compound & method & linear thermal expansion coefficient [10⁻⁶/K] \\
\hline
Fe (298 to 473 K) & experiment & 12.9 \\